Laboratory data

Researchers measured Fe(OH)2 and found that its Néel temperature is 34 K.
When Nd (hexagonal sites) is measured, the Néel temperature is 19.9 K.
When NdFe2Si2 is measured, the Néel temperature is 15.6 K.
When RbFeF4 is measured, the Néel temperature is 133.4 K.
Researchers measured Co0.46Cu0.54O and found that its Néel temperature is 285 K.
When FeF3 is measured, the Néel temperature is 362 K.
When ErOOH is measured, the Néel temperature is 4.1 K.
When FeCl2(H2O)2 (approximate) is measured, the Néel temperature is 23 K.
When TbPO4 (zircon type) is measured, the Néel temperature is 2.17 K.
When SmMn2Si2 is measured, the Néel temperature is 398 K.
Researchers measured Er0.50Ho0.50 and found that its Néel temperature is 104 K.
When Ni(IO3)2(H2O)2 (Pbca, β) is measured, the Néel temperature is 3.08 K.
When SmBa2Cu3O7 (rare-earth sublattice ordering, for Sm) is measured, the Néel temperature is 0.6 K.
Researchers measured La0.5Ca0.5MnO3 (approximate; on cooling from ferromagnetic to charge-ordered antiferromagnetic phase) and found that its Néel temperature is 150 K.
When CoO (bulk) is measured, the Néel temperature is 289 K.
Researchers measured HoBa2Cu4O8 (powder, Ho ordering) and found that its Néel temperature is 0.1 K.
When Gd2O2S (ceramic, zero magnetic field) is measured, the Néel temperature is 5.5 K.
When La2CuO4 (approximate) is measured, the Néel temperature is 325 K.
When CsFeCl3(H2O)2 (Pcca) is measured, the Néel temperature is 12.75 K.
Researchers measured Sr1.8Ca1.2Ru2O7 and found that its Néel temperature is 30 K.
When ZnCr2O4 (spinel, collinear order) is measured, the Néel temperature is 12.5 K.
When Ce0.8La0.2Ru2Si2 (I4/mmm, ThCr2Si2 type) is measured, the Néel temperature is 6 K.
Researchers measured SmAlO3 and found that its Néel temperature is 1.3 K.
When NiBr2 (R-3m, CdCl2 type, becomes helimagnetic below 22.8 K) is measured, the Néel temperature is 52 K.
Researchers measured CrB2 and found that its Néel temperature is 85 K.
When V2O3 (coincides with monoclinic-corundum structure change) is measured, the Néel temperature is 150 K.
Researchers measured CoO (Fm-3m, NaCl type) and found that its Néel temperature is 287.3 K.
When KMnF4(H2O) (canted, weak ferromagnetism) is measured, the Néel temperature is 8.3 K.
Researchers measured ErRh4B4 (body-centred tetragonal) and found that its Néel temperature is 0.65 K.
When CoCl2(H2O)6 is measured, the Néel temperature is 2.28 K.
When ErFeO3 (orthoferrite, canted antiferromagnet, printed as Tc) is measured, the Néel temperature is 640 K.
Researchers measured (Fe0.2Cr0.8)3Se4 and found that its Néel temperature is 230 K.